Measured properties

Measurements on AlAs (F-43m, sphalerite, average between LO phonon and gap (n infinity), 298 K) yield a refractive index of 2.86.

By experiment, one obtains for Mg3Si4O10(OH)2 (C2/c, at 589 nm, talc, greatest principal value) a refractive index of 1.589.

Measurements on Na3PO4(H2O)12 (P-3c1, at 589 nm, along c) yield a refractive index of 1.452.

Measurements on Cu (at 1000 nm) yield a refractive index of 0.35.

By experiment, one obtains for NaBF4 (at 589 nm, middle principal value) a refractive index of 1.301.

By experiment, one obtains for Ni3(AsO4)2(H2O)8 (at 589 nm, annabergite, middle principal value) a refractive index of 1.658.

Measurements on CuGaSe2 (I-42d, chalcopyrite) yield a refractive index of 2.72.

By experiment, one obtains for SiO2 (cristobalite, average) a refractive index of 1.49.

Measurements on SbTaO4 (at 589 nm, stibiotantalite, middle principal value) yield a refractive index of 2.4.

By experiment, one obtains for SiO2 (amorphous, film, PECVD film, as deposited, low density) a refractive index of 1.42.

By experiment, one obtains for Mg(OH)2 (P-3m1, at 589 nm, brucite, along c) a refractive index of 1.584.

Measurements on ZrSiO4 (I41/amd, at 589 nm, zircon, high (non-metamict) type, along c) yield a refractive index of 1.984.

By experiment, one obtains for NaPO3 (at 589 nm, α, made by dehydrating NaH2PO4 dihydrate, greatest principal value) a refractive index of 1.486.

By experiment, one obtains for La2O2S (P-3m1, 1% Nd-doped, approximate) a refractive index of 2.16.

Measurements on KH2PO4 (at 500 nm, along c) yield a refractive index of 1.472.

Measurements on Na2H2P2O7(H2O)6 (at 589 nm, monoclinic, least principal value) yield a refractive index of 1.4599.